composition & method & transition pressure [GPa] \\
\hline
ZnTe (F-43m, zincblende, to ZnTe-II (complex structure, not rocksalt or beta-tin), increasing pressure) & experiment & 9.3 \\
CaSnO3 (perovskite, to post-perovskite (CaIrO3-type), 2000 K) & experiment & 40 \\
Ba (II, to Ba III, 298 K) & experiment & 12 \\
Fe2P (P-62m, hexagonal P-62m, to orthorhombic Pnma Co2Si-type structure) & experiment & 8 \\
SiC (F-43m, 3C zinc-blende, to rock-salt (B1), on compression, approximate) & experiment & 100 \\
As (amorphous, to crystalline, 298 K) & experiment & 1.8 \\
HgO (Pnma, orthorhombic, to tetragonal I4/mmm HgO-II) & experiment & 11.6 \\
NiF2 (P42/mnm, rutile, to orthorhombic CaCl2 structure (Pnnm), continuous, hydrostatic) & experiment & 1.83 \\
TlNO3 (I, to phase II, 442.4 K) & experiment & 0.2942 \\
GeO2 (CaCl2 type, to alpha-PbO2 type) & experiment & 44 \\
Cu9S5 (digenite, to djurleite structure, approximate value, 298 K) & experiment & 1 \\
SiO2 (α-quartz, to quartz II, approximate, reversible) & experiment & 21 \\
Ca (Fm-3m, cF4, Cu type (fcc), to cI2, W type (bcc), 298 K) & experiment & 20 \\
NH4NO3 (II, to IV, 429.2 K) & experiment & 0.78 \\
CsNO3 (I-II transition, 480.3 K) & experiment & 0.5884 \\
GaN (P63mc, wurtzite, to NaCl structure) & experiment & 50 \\
Sr (Fm-3m, fcc, to bcc) & experiment & 3.6 \\
Ce (γ, to α phase, average of forward and reverse) & experiment & 0.69 \\
AlAs (F-43m, film, zincblende, to opaque high-pressure beta phase, increasing pressure, 298 K) & experiment & 12.4 \\
Sb (mI, incommensurate, to tI, incommensurate, 298 K) & experiment & 8.6 \\
Fe2TiO4 (tetragonal spinel, to CaTi2O4-type (Cmcm), 298 K) & experiment & 12 \\
Eu (P63/mmc, hP2-Mg type, to incommensurate mC4-Eu type, 298 K) & experiment & 31.5 \\
S (orthorhombic, to S-II (bct type), 298 K) & experiment & 37.5 \\
IrSb3 (Im-3, skutterudite, onset of irreversible isosymmetric self-insertion of pnicogen into voids) & experiment & 30 \\